Bandgap
- Ca₅Mg₄(VO₄)₆: 2.59 eV
- MgTi₂O₅: 3.6 eV